| Compound | Band gap (eV) |
|---|---|
| copper niobate (CuNb2O6) | 1.9 |
| tetrapotassium hexaniobate | 3.3 |